Laboratory data

Q: What ferroelectric Curie temperature has been measured for KNbO3 (tetragonal to cubic transition)?
A: 435 °C.

Q: What ferroelectric Curie temperature has been measured for Cd2Nb2O7?
A: -88 °C.

Q: What ferroelectric Curie temperature has been measured for KTa0.63Nb0.37O3?
A: 20 °C.

Task: give the experimental result for BaTiO3 (from permittivity maximum).
Answer: ferroelectric Curie temperature 120 °C

Q: What ferroelectric Curie temperature has been measured for PbNb2O6 (tungsten bronze, orthorhombic)?
A: 560 °C.

Task: give the experimental result for Pb2FeTaO6 (perovskite).
Answer: ferroelectric Curie temperature -30 °C

Task: give the experimental result for Pb0.8La0.2TiO3 (perovskite, nominal composition, 20% La).
Answer: ferroelectric Curie temperature 140 °C

Q: What ferroelectric Curie temperature has been measured for BaTiO3 (ceramic, perovskite, pure ceramic)?
A: 130 °C.

Task: give the experimental result for Pb(Co0.33Ta0.67)O3.
Answer: ferroelectric Curie temperature -140 °C

Task: give the experimental result for Pb0.92La0.08Zr0.7Ti0.3O3 (ceramic).
Answer: ferroelectric Curie temperature 85 °C

Q: What ferroelectric Curie temperature has been measured for KTa0.58Nb0.42O3?
A: 41 °C.

Q: What ferroelectric Curie temperature has been measured for Pb0.99Mo0.01Zr0.57Ti0.42O3 (ceramic, sintered in air)?
A: 385 °C.

Task: give the experimental result for Pb2BiTaO6 (pyrochlore type, ferroelectricity marked uncertain).
Answer: ferroelectric Curie temperature 420 °C

Task: give the experimental result for PbTiO3 (perovskite, cubic to tetragonal transition).
Answer: ferroelectric Curie temperature 490 °C

Q: What ferroelectric Curie temperature has been measured for KTa0.61Nb0.39O3?
A: 21 °C.

Q: What ferroelectric Curie temperature has been measured for Ba0.8Bi0.1Na0.1TiO3 (ceramic, tetragonal perovskite)?
A: 220 °C.

Q: What ferroelectric Curie temperature has been measured for BaTiO3 (ceramic, approximate, Sb-doped n-type)?
A: 120 °C.

Q: What ferroelectric Curie temperature has been measured for Bi0.5Na0.5Ti0.97Mn0.03O3 (film, perovskite, permittivity maximum at 100 kHz)?
A: 362 °C.

Task: give the experimental result for PbTiO3 (tetragonal perovskite, tetragonal to cubic transition).
Answer: ferroelectric Curie temperature 490 °C

Q: What ferroelectric Curie temperature has been measured for K11.1Na14.3Ba74.6Nb174.6O523.8 (tungsten bronze)?
A: 469 °C.

Task: give the experimental result for Ba0.85(Bi0.5Li0.5)0.15TiO3 (approximate value).
Answer: ferroelectric Curie temperature 45 °C

Task: give the experimental result for Bi4Ti3O12.
Answer: ferroelectric Curie temperature 670 °C

Q: What ferroelectric Curie temperature has been measured for Sr0.105K0.425Bi0.455TiO3 (ceramic)?
A: 250 °C.

Task: give the experimental result for La2Ti2O7.
Answer: ferroelectric Curie temperature 1500 °C